Laboratory data

| formula | formation enthalpy [kJ/mol], lab-measured |
|---|---|
| P2O5 (298 K) | -1530 |
| HfC (298 K) | -226 |
| MgSO4 (orthorhombic, 298 K) | -1280 |
| KO3 (tetragonal) | -261 |
| PbCl2 (cotunnite, 298 K) | -359 |
| UO2F2 (hexagonal, 298 K) | -1650 |
| KBH4 | -227 |
| SnO2 | -583 |
| PbO2 (298 K) | -277 |
| TeBr4 (monoclinic) | -209 |
| Ca2P2O7 (beta, 298 K) | -3340 |
| Ca3Al2O6(CaSO4)3(H2O)31 (298 K) | -17200 |